Laboratory data

- Si (for Cd, 1429 K): diffusion coefficient (experimental) 4e-13 cm²/s
- Ni0.826Cr0.097Al0.077 (ternary interdiffusion, diagonal term AlAl, Ni as solvent, for Al, 1373 K): diffusion coefficient (experimental) 2.2e-10 cm²/s